Measured properties

[lab-measured] Ca(UO2)2(PO4)2(H2O)10.5 (I4/mmm, autunite, natural mineral, water content 10-12 H2O): unit cell = a = 7 Å, c = 20.67 Å
[lab-measured] MnGeO3 (enstatite type): unit cell = a = 19.27 Å, b = 9.25 Å, c = 5.48 Å